{"formula": "GaAs (1.7e+07 carriers per cm³, undoped semi-insulating, LEC-grown in BN crucible)", "source": "experimental", "electron mobility [cm²/(V s)]": 4170}
{"formula": "PbTe (298 K)", "source": "experimental", "electron mobility [cm²/(V s)]": 900}
{"formula": "InN", "source": "experimental", "electron mobility [cm²/(V s)]": 1430}
{"formula": "ZnO (1e+20 carriers per cm³, n-type)", "source": "experimental", "electron mobility [cm²/(V s)]": 23}
{"formula": "Ga2O3 (film, β, Sn- or Ge-doped (001) MBE films, approximate highest value)", "source": "experimental", "electron mobility [cm²/(V s)]": 26}
{"formula": "SiC (P63mc, film, 8e+18 carriers per cm³, 4H, n-type, N-doped epilayer, Hall)", "source": "experimental", "electron mobility [cm²/(V s)]": 110}
{"formula": "GaAs (F-43m, cubic ZnS, light-mass electrons, 300 K)", "source": "experimental", "electron mobility [cm²/(V s)]": 8600}
{"formula": "InN (film, 3.5e+17 carriers per cm³, MBE-grown epitaxial layer, 298 K)", "source": "experimental", "electron mobility [cm²/(V s)]": 2050}
{"formula": "GaAs (1e+17 carriers per cm³)", "source": "experimental", "electron mobility [cm²/(V s)]": 4500}
{"formula": "SiC (P63mc, 4H, lightly doped, 300 K)", "source": "experimental", "electron mobility [cm²/(V s)]": 1000}
{"formula": "SiC (6H, along a)", "source": "experimental", "electron mobility [cm²/(V s)]": 450}
{"formula": "C (diamond)", "source": "experimental", "electron mobility [cm²/(V s)]": 1893}